Laboratory data

compound	second-harmonic coefficient (experimental) [pm/V]
Ba2NaNb5O15 (d32)	-15
K3MoOS3Cl (at 1320 nm, orthorhombic, d24, magnitude; sign opposite to d33)	1.12
Zn3AgInS5 (at 1064 nm, hexagonal, d31, magnitude, sign undetermined)	7.2
CdTe (at 28000 nm, cubic, d14)	59
CdS (at 1064 nm, d15)	10.7
LiNbO3 (at 1064 nm, d32)	-4.3
RbTiOAsO4 (at 1064 nm, d32)	3.8
MgBaF4 (at 1064 nm, d24, relative to d36 of KDP)	0.024
LiNbO3 (at 1064 nm, trigonal, d33, congruent)	27.2
KNbO3 (orthorhombic (mm2), d15, fundamental 1064 nm where available)	-12.4
Te (at 10600 nm, trigonal, d11)	650
LiGaO2 (orthorhombic, d31)	0.066